- PrSi2 (I41/amd): density (measured) 5.65 g/cm³
- FeTiO3 (ilmenite, average for mineral): density (measured) 4.8 g/cm³
- Y (hexagonal, 293 K): density (measured) 4.477 g/cm³
- Li2Cr2O7(H2O)2 (from specific gravity): density (measured) 2.34 g/cm³
- SiO2 (amorphous, fused silica, at 273 or 293 K): density (measured) 2.21 g/cm³
- MgCO3 (magnesite, calculated from X-ray cell): density (measured) 3.009 g/cm³
- As (gray form, 298 K): density (measured) 5.78 g/cm³
- BaTiO3 (4mm): density (measured) 6.01 g/cm³
- SiO2 (quartz, from specific gravity): density (measured) 2.65 g/cm³
- Ce0.66Er2.34Ge1.28S7 (hexagonal, calculated from X-ray cell): density (measured) 5.507 g/cm³
- Ni (99% pure, 298 K): density (measured) 8.8 g/cm³
- Te (hexagonal, 298 K): density (measured) 6.2316 g/cm³
- (NPBr2)4 (P42/n): density (measured) 3.439 g/cm³
- NiI2: density (measured) 5.8 g/cm³
- Ca3Cr2Si3O12 (uvarovite, garnet, 298 K): density (measured) 3.85 g/cm³
- SnO (P4/nmm, tetragonal, PbO (red) type): density (measured) 6.4 g/cm³
- MnBr2 (hexagonal, 298 K): density (measured) 4.385 g/cm³
- SrTiO3 (Pm-3m, powder, cubic perovskite, X-ray density, powder annealed at 1200 C): density (measured) 5.115 g/cm³
- Si (Fd-3m, diamond, 295 K): density (measured) 2.32 g/cm³
- CaCO3 (Pnma, aragonite, X-ray density): density (measured) 2.929 g/cm³
- Pb3CuCl2O3(H2O) (chloroxiphite, specific gravity relative to water at 4 C, 289.35 K): density (measured) 6.763 g/cm³
- Fe2SiO4 (fayalite, average specific gravity of natural samples): density (measured) 4.39 g/cm³
- B4C (ceramic, hot pressed, porosity <5%, 296 K): density (measured) 2.51 g/cm³
- CsH2AsO4 (tetragonal): density (measured) 3.53 g/cm³
- Y3Al5O12 (garnet, Nd-doped): density (measured) 4.56 g/cm³
- VS4 (C2/c, patronite): density (measured) 2.82 g/cm³
- Au (polycrystal): density (measured) 19.21 g/cm³
- Fe2C: density (measured) 7.16 g/cm³
- CaCl2 (298 K): density (measured) 2.1 g/cm³
- Ti2AlN (P63/mmc, theoretical density from lattice parameters): density (measured) 4.31 g/cm³
- Cu5FeS4 (low-bornite (tetragonal), natural specimen, 298 K): density (measured) 5.091 g/cm³
- HfNiSn (F-43m, powder, AgAsMg type): density (measured) 10.5 g/cm³